Measured properties

- ZnO (donor, for Zn interstitial): defect level below the conduction band (measured) 1.2 kcal/mol
- WO3 (donor, interstitial A site, sodium tungsten bronze NaxWO3, for Na): defect level below the conduction band (measured) 0.9 kcal/mol